According to lab measurements, Fe75Si25 (Fm-3m, DO3) has a melting point of 1500 K.
In the laboratory, Cu2GeS3 shows a melting point of 1220 K.